## S
Experimental results
melting point: 388 K

## N2H5Cl (cubic)
Experimental results
melting point: 362 K

## ZnSiAs2 (I-42d, chalcopyrite)
Experimental results
melting point: 1311 K

## W
Experimental results
melting point: 3640 K

## MnAl2O4
Experimental results
melting point: 2123 K

## SiBr4
Experimental results
melting point: 278.4 K

## K2B8O13
Experimental results
melting point: 1130 K

## Y2O3 (Ia-3, bixbyite)
Experimental results
melting point: 2680 K

## SrBr2
Experimental results
melting point: 930.15 K

## ReF5
Experimental results
melting point: 321.1 K

## In
Experimental results
melting point: 429.32 K

## LiCl
Experimental results
melting point: 883 K

## BaF2
Experimental results
melting point: 1619 K

## Kr (Fm-3m, fcc)
Experimental results
melting point: 117 K

## H2 (solid, triple point)
Experimental results
melting point: 13.84 K

## Ta
Experimental results
melting point: 3303 K

## PH3
Experimental results
melting point: 139.4 K

## PbI2 (β)
Experimental results
melting point: 669 K

## H2 (solid)
Experimental results
melting point: 13.84 K

## Fe (δ)
Experimental results
melting point: 1812 K

## Ti40Zr40Ni20 (icosahedral quasicrystal)
Experimental results
melting point: 1083 K

## Cr7C3 (hexagonal, approximate)
Experimental results
melting point: 2053 K

## Hf (β)
Experimental results
melting point: 2503 K

## Cu3GdS3 (monoclinic)
Experimental results
melting point: 1513 K